Laboratory data

As measured, Pb(Mg0.3333Ta0.6667)O3 (pseudocubic perovskite, relaxor) is found to have a ferroelectric Curie temperature of 175 K.
KH2PO4 (from Curie-Weiss law of permittivity along polar axis) was studied experimentally, and its ferroelectric Curie temperature equals 122 K.
PbTiO3 (perovskite) was studied experimentally, and its ferroelectric Curie temperature equals 765 K.
As measured, K2SeO4 (improper ferroelectric, incommensurate-to-commensurate lock-in transition, on cooling) is found to have a ferroelectric Curie temperature of 93 K.